Values from experiment

- MgSO4(H2O)4: formation enthalpy (measured) -595.5 kcal/mol
- CsBH4 (Fm-3m, face-centred cubic, 298 K): formation enthalpy (measured) -63 kcal/mol
- YbCl3 (298 K): formation enthalpy (measured) -228.7 kcal/mol
- Se (amorphous, glassy, relative to hexagonal Se, 298 K): formation enthalpy (measured) 1.2 kcal/mol
- ZnTe (298 K): formation enthalpy (measured) -28.5 kcal/mol
- Cs2UCl6 (298 K): formation enthalpy (measured) -476.7 kcal/mol
- MnCl2(H2O) (298 K): formation enthalpy (measured) -188.5 kcal/mol
- V2O5 (298 K): formation enthalpy (measured) -380.6 kcal/mol